Table 3. Band gap of some solids
Material	$E_g$ (eV)
yttrium disilicide (YSi₂)	0
Y₂Co₁₇	0
Cu₃YTe₃	0.72
CuYO₂	3.5
yttrium(III) phosphate (YPO₄)	8.1
YAG (Y₃Al₅O₁₂)	6.5